- Na3AsO4(H2O)12 (at 589 nm, anisotropic crystal): refractive index (lab-measured) 1.5
- GaP (298 K): refractive index (lab-measured) 3.2
- CdS (approximate, over main infrared transmission range): refractive index (lab-measured) 2.2
- Be2(OH)BO3 (Pbca, at 589 nm, hambergite, middle principal value): refractive index (lab-measured) 1.6
- Na2Co(CNS)4(H2O)8 (at 589 nm, julienite, along c): refractive index (lab-measured) 1.6
- Mg2SiO4 (at 589 nm, forsterite, synthetic, greatest principal value): refractive index (lab-measured) 1.7
- KH2PO4 (at 694 nm, along c, 293 K): refractive index (lab-measured) 1.5
- RbH2AsO4 (at 347 nm, along c, 293 K): refractive index (lab-measured) 1.6
- KBr (at 10000 nm): refractive index (lab-measured) 1.5
- BPO4 (at 589 nm, quartz type, in the basal plane): refractive index (lab-measured) 1.6
- CuUO4(H2O)2 (at 589 nm, vandenbrandeite, natural material, middle principal value): refractive index (lab-measured) 1.8
- CaCO3 (Pnma, at 656 nm, aragonite, middle principal value): refractive index (lab-measured) 1.7